Measured properties

## SiO2 (α-quartz, 298 K)
Experimental results
volume thermal expansion coefficient: 35.4 10⁻⁶/K

## CaF2
Experimental results
volume thermal expansion coefficient: 61 10⁻⁶/K

## NaAlSi3O8 (high albite, 300 K)
Experimental results
volume thermal expansion coefficient: 26.8 10⁻⁶/K

## RbBr (mean over range, 194 to 273 K)
Experimental results
volume thermal expansion coefficient: 104 10⁻⁶/K

## H2SO4(H2O) (195 to 273 K)
Experimental results
volume thermal expansion coefficient: 120 10⁻⁶/K

## Zr (three times linear coefficient)
Experimental results
volume thermal expansion coefficient: 18 10⁻⁶/K

## CaMgSi2O6 (diopside, 298 K)
Experimental results
volume thermal expansion coefficient: 33.2 10⁻⁶/K

## Au (298 K)
Experimental results
volume thermal expansion coefficient: 42.7 10⁻⁶/K

## H2O (ice, 273 K)
Experimental results
volume thermal expansion coefficient: 165 10⁻⁶/K

## SiO2 (amorphous, vitreous, approximate value, 298 K)
Experimental results
volume thermal expansion coefficient: 1.4 10⁻⁶/K

## Al (100 K)
Experimental results
volume thermal expansion coefficient: 36.6 10⁻⁶/K

## KIO3 (79 to 195 K)
Experimental results
volume thermal expansion coefficient: 90 10⁻⁶/K

## CdF2 (Fm-3m, C1 (fluorite), 293 to 423 K)
Experimental results
volume thermal expansion coefficient: 80 10⁻⁶/K

## BaTiO3 (Pm-3m, cubic perovskite, cubic phase, above 393 K, 1000 K)
Experimental results
volume thermal expansion coefficient: 44 10⁻⁶/K

## RbCl (Fm-3m, NaCl type, 298 K)
Experimental results
volume thermal expansion coefficient: 108 10⁻⁶/K

## K2CO3 (mean over range, 195 to 292 K)
Experimental results
volume thermal expansion coefficient: 130 10⁻⁶/K

## MgO (approximate value, 773 K)
Experimental results
volume thermal expansion coefficient: 39 10⁻⁶/K

## NH4Cl (solid, mean, range spans the -30.6 C transition, 195 to 292 K)
Experimental results
volume thermal expansion coefficient: 280 10⁻⁶/K

## H2O (ice I, bulk ice, averaged and smoothed data, 260 K)
Experimental results
volume thermal expansion coefficient: 152 10⁻⁶/K

## MgSiO3 (ilmenite, 800 K)
Experimental results
volume thermal expansion coefficient: 26.5 10⁻⁶/K

## H2O (ice Ih, 153.15 K)
Experimental results
volume thermal expansion coefficient: 78 10⁻⁶/K

## Mg2Al4Si5O18 (cordierite, unit-cell expansion, mean over range, 297 to 1048 K)
Experimental results
volume thermal expansion coefficient: 7 10⁻⁶/K

## BiI3 (mean over range, 194 to 290 K)
Experimental results
volume thermal expansion coefficient: 160 10⁻⁶/K

## K2SO4 (300 K)
Experimental results
volume thermal expansion coefficient: 91.4 10⁻⁶/K

## Cd (293 to 453 K)
Experimental results
volume thermal expansion coefficient: 92.5 10⁻⁶/K

## AgBr (300 K)
Experimental results
volume thermal expansion coefficient: 105 10⁻⁶/K

## Cu (585 K)
Experimental results
volume thermal expansion coefficient: 55.8 10⁻⁶/K

## Fe3O4 (Fd-3m, magnetite, 298 K)
Experimental results
volume thermal expansion coefficient: 35.88 10⁻⁶/K

## Sr5(VO4)3F
Experimental results
volume thermal expansion coefficient: 30 10⁻⁶/K

## VOCl (Pmmn, FeOCl type, 78 to 300 K)
Experimental results
volume thermal expansion coefficient: 37 10⁻⁶/K

## PbBr2 (Pnma, C23, 273 to 323 K)
Experimental results
volume thermal expansion coefficient: 90 10⁻⁶/K

## B2O3 (373 to 423 K)
Experimental results
volume thermal expansion coefficient: 50 10⁻⁶/K